Experiments find that Yb2(WO4)3 (4f, ionization energy from vacuum level, higher-energy peak, for Yb) has a core-level binding energy of 19.1 eV.

Experiments find that Cs (4s, for Cs) has a core-level binding energy of 232.3 eV.

Experiments find that Mo (M4, for Mo) has a core-level binding energy of 230 eV.

Experiments find that MnPS3 (2p3/2, C 1s at 285.0 eV, for S) has a core-level binding energy of 162.4 eV.

Experiment gives FePO4 (2p3/2; sample contains water of crystallization, for P) a core-level binding energy of 133.7 eV.

Experiments find that Mg2Ni (2p, relative to Fermi level, for Mg) has a core-level binding energy of 49.2 eV.

Experiments find that Fe2O3 (O 1s, referenced to adventitious C 1s at 284.6 eV, for O) has a core-level binding energy of 530 eV.

Experiment gives Ni0.947Ir0.053 (4f7/2, relative to Fermi level, for Ir) a core-level binding energy of 60.15 eV.

Experiment gives Gd (5p, unsplit, for Gd) a core-level binding energy of 21 eV.

Experiment gives Nd (4s, multiplet split, for Nd) a core-level binding energy of 319.2 eV.

Experiments find that TiC (film, fcc, C 1s, non-stoichiometric coating, for C) has a core-level binding energy of 281.6 eV.

Experiments find that Al (Al 2p, for Al) has a core-level binding energy of 72.9 eV.

Experiment gives In (4s, relative to Fermi level, for In) a core-level binding energy of 122.7 eV.

Experiment gives CaCO3 (film, 1s, for O) a core-level binding energy of 532.7 eV.

Experiment gives Cs11O3Rb7 (3p3/2, for Rb) a core-level binding energy of 240.2 eV.

Experiment gives CuCl2 (2p3/2, for Cu) a core-level binding energy of 934.4 eV.

Experiment gives Sb (polycrystal, 4d3/2, relative to Fermi level, for Sb) a core-level binding energy of 33.4 eV.

Experiments find that NaI (3s, for I) has a core-level binding energy of 1074.4 eV.

Experiment gives Na2CO3 (C 1s, referenced to hydrocarbon C 1s at 285.0 eV, for C) a core-level binding energy of 289.7 eV.

Experiment gives SnO2 (P42/mnm, cassiterite, 3d3/2, C 1s at 284.80 eV, for Sn) a core-level binding energy of 495.45 eV.

Experiments find that FeS (S 2p, referenced to C 1s = 285.0 eV, for S) has a core-level binding energy of 161.8 eV.

Experiment gives Li4SiO4 (1s, crystalline, higher-energy of two peaks, for Li) a core-level binding energy of 54.6 eV.

Experiments find that Fe2O3 (Fe 3p, C 1s reference 285 eV, for Fe) has a core-level binding energy of 55.9 eV.

Experiments find that Zn (L1 (2s), for Zn) has a core-level binding energy of 1194 eV.

Experiment gives Fe3O4 (powder, Fe 2p3/2, hydrothermally formed, surface rich in Fe2+, for Fe) a core-level binding energy of 710.6 eV.

Experiments find that Pb (4f5/2, for Pb) has a core-level binding energy of 142 eV.

Experiment gives FeO (O 1s, average of database entries, for O) a core-level binding energy of 530 eV.

Experiments find that Al (2p3/2, for Al) has a core-level binding energy of 72.87 eV.

Experiment gives B (1s, from valence band top, for B) a core-level binding energy of 188 eV.